What is the band gap of lead tin tetrafluoride? It is approximately 3.5 eV. Take the band gap of K2Au2SnS4 to be 2.78 eV.